Reported measurements

Measurements on Gd (P63/mmc, α (hcp, A3), to α-Sm type) yield a transition pressure of 1.5 GPa.